Reported measurements

According to lab measurements, Ag (purity at least 99.9%, 18 K) has a thermal conductivity of 66 W/(cm K).
According to lab measurements, Gd (298 K) has a thermal conductivity of 0.11 W/(cm K).
According to lab measurements, BaF2 (Fm-3m, fluorite, 223 K) has a thermal conductivity of 0.21 W/(cm K).
In the laboratory, Bi2Te3 (lattice part, approximate, 298 K) shows a thermal conductivity of 0.015 W/(cm K).
In the laboratory, Al (99.996% pure, 100 K) shows a thermal conductivity of 3 W/(cm K).
In the laboratory, LaS (Fm-3m, ceramic, NaCl type, pressed and sintered powder, 199 K) shows a thermal conductivity of 0.25 W/(cm K).
In the laboratory, Er (along c, 298 K) shows a thermal conductivity of 0.18 W/(cm K).
According to lab measurements, Si (rounded guide value) has a thermal conductivity of 1.6 W/(cm K).
According to lab measurements, AlN (ceramic, hot-pressed) has a thermal conductivity of 2 W/(cm K).
According to lab measurements, ZrO2 (film) has a thermal conductivity of 0.01 W/(cm K).
According to lab measurements, Mo (373 K) has a thermal conductivity of 1.4 W/(cm K).
In the laboratory, Be2C shows a thermal conductivity of 0.21 W/(cm K).